Reported measurements

As measured, CrAs (F-43m, zincblende) is found to have a saturation magnetisation of 0.7 T.
As measured, Y3Fe5O12 (polycrystal, garnet, porosity 1.7%, 298 K) is found to have a saturation magnetisation of 0.18 T.
As measured, FeF3 (weak net magnetisation of antiferromagnet, 300 K) is found to have a saturation magnetisation of 0.004 T.
As measured, Fe7.8Ni23.4Co46.8Si8B14 (amorphous) is found to have a saturation magnetisation of 0.6 T.
As measured, CrBr3 (R-3, BiI3 type) is found to have a saturation magnetisation of 0.34 T.
As measured, Fe (commercial ingot, 99.95 wt% Fe, saturation flux density) is found to have a saturation magnetisation of 2.1 T.
Fe3O4 (Fd-3m, magnetite, inverse spinel) was studied experimentally, and its saturation magnetisation equals 0.65 T.
As measured, Fe (saturation flux density, pure annealed iron) is found to have a saturation magnetisation of 2.2 T.
BaFe12O19 (film, mean of six films thicker than 20 um on MgO(111), 298 K) was studied experimentally, and its saturation magnetisation equals 0.42 T.
As measured, Fe78Si10B12 (amorphous) is found to have a saturation magnetisation of 1.4 T.
As measured, Fe2O3 (γ (maghemite)) is found to have a saturation magnetisation of 0.52 T.
As measured, Fe4N (293 K) is found to have a saturation magnetisation of 1.8 T.
Fe0.937Si0.063 was studied experimentally, and its saturation magnetisation equals 2 T.
As measured, Ba2Co2Fe12O22 (Y-type hexagonal ferrite (Co2Y), 298 K) is found to have a saturation magnetisation of 0.23 T.
As measured, Ni (soft wire, extrapolated to infinite field) is found to have a saturation magnetisation of 0.59 T.
Ni0.31Zn0.69Fe2O4 was studied experimentally, and its saturation magnetisation equals 0.4 T.
As measured, Er2Eu1Ga0.7Fe4.3O12 (Ia-3d, film, garnet, LPE epitaxial film on {111} Gd3Ga5O12) is found to have a saturation magnetisation of 0.029 T.
As measured, Y3In0.4Fe4.6O12 (Ia-3d, garnet, 293 K) is found to have a saturation magnetisation of 0.18 T.
Fe2O3 (hematite (α), weak spontaneous magnetisation of canted antiferromagnet, approximate) was studied experimentally, and its saturation magnetisation equals 0.0028 T.
Eu1.0Tm2.0Ga0.4Fe4.6O12 (film, garnet) was studied experimentally, and its saturation magnetisation equals 0.09 T.
As measured, BaSc0.3Fe11.7O19 (film, magnetoplumbite, grown at 100 mTorr O2) is found to have a saturation magnetisation of 0.35 T.
Gd3Fe5O12 (probably low temperature) was studied experimentally, and its saturation magnetisation equals 0.73 T.
As measured, PtMnSb (F-43m, film, C1b, typical value, annealed or heated-substrate films) is found to have a saturation magnetisation of 0.69 T.
As measured, Fe0.512Ni0.488 ({100}<100> textured) is found to have a saturation magnetisation of 1.6 T.
EuFeO3 (orthorhombic distorted perovskite, weak ferromagnetism of canted antiferromagnet, along c) was studied experimentally, and its saturation magnetisation equals 0.0084 T.
Ni3Fe (aged for maximum atomic ordering, approximate value) was studied experimentally, and its saturation magnetisation equals 1.2 T.
Fe (carbonyl iron, saturation induction Bs) was studied experimentally, and its saturation magnetisation equals 2.2 T.
SmFe11Ti (I4/mmm, ThMn12 type, spontaneous polarisation Js, 298 K) was studied experimentally, and its saturation magnetisation equals 1.1 T.
(NiO)0.300(ZnO)0.198(Fe2O3)0.502 (ceramic, hot-pressed) was studied experimentally, and its saturation magnetisation equals 0.35 T.
As measured, Fe3O4 (0 K) is found to have a saturation magnetisation of 0.64 T.
As measured, Fe82Zr2B16 (amorphous, spontaneous polarisation, metallic glass, 298 K) is found to have a saturation magnetisation of 1.5 T.
Ni was studied experimentally, and its saturation magnetisation equals 0.68 T.